Values from experiment

## NbC0.878 (powder, cubic)
Measured results
superconducting temperature: 3.5 K

## C0.987Ta
Measured results
superconducting temperature: 9.7 K

## Lu5Rh4Ge10 (tP38)
Measured results
superconducting temperature: 2.8 K

## La1.8Sr0.2CuO4
Measured results
superconducting temperature: 32 K